Task: give the experimental result for ZnSe (second acceptor level (=/-) of double acceptor, for Zn vacancy).
Answer: defect level above the valence band 0.66 eV